Values from experiment

Q: What bulk modulus has been measured for Ge?
A: 78.7 GPa.

Q: What bulk modulus has been measured for Si3N4 (ceramic, β, sintered with 2 wt% Al2O3 and 6 wt% Y2O3, over 99.5% dense)?
A: 225 GPa.

Q: What bulk modulus has been measured for Al2O3 (R-3c, corundum, ruby (Cr-doped), approximate value)?
A: 254 GPa.

Q: What bulk modulus has been measured for TlReO4?
A: 26 GPa.

Q: What bulk modulus has been measured for KClO4?
A: 19.3 GPa.

Q: What bulk modulus has been measured for Ba8Ge43 (three framework vacancies per formula unit, 298 K)?
A: 52.8 GPa.

Q: What bulk modulus has been measured for CaF2 (Fm-3m, fluorite, isothermal)?
A: 81 GPa.

Q: What bulk modulus has been measured for Al2O3 (polycrystal, trigonal, isotropic average from single-crystal data, 293 K)?
A: 251 GPa.

Q: What bulk modulus has been measured for Si (Fd-3m, polycrystal, Type II clathrate Si136, 298 K)?
A: 90 GPa.

Q: What bulk modulus has been measured for Cd?
A: 47.1 GPa.

Task: give the experimental result for MgAl2O4 (Fd-3m, spinel, adiabatic).
Answer: bulk modulus 197 GPa

Q: What bulk modulus has been measured for Ir (fcc, from single-crystal elastic constants, 298 K)?
A: 373 GPa.